formula & method & elastic constant C12 [GPa] \\
\hline
SiO2 (quartz) & experiment & 6.86 \\
Au (Fm-3m, fcc, 298 K) & experiment & 163 \\